Measured properties

| formula | electron mobility [cm²/(V s)], measured |
|---|---|
| Xe (solid, solid at triple point, drift) | 4000 |
| SnSe2 (n-type, Hall) | 27 |
| Mg2Si (8e+16 carriers per cm³, n-type, undoped, Hall, 300 K) | 406 |
| GaAs (relatively pure samples, Hall, 300 K) | 9340 |
| ZnTe (F-43m, zincblende, 298 K) | 600 |
| PbS (298 K) | 700 |
| GaAs (film, low-field, high-purity n-type epitaxial layer, AsCl3 vapour-phase growth, highest value, 77 K) | 210000 |
| InSb (F-43m, zincblende, 300 K) | 90000 |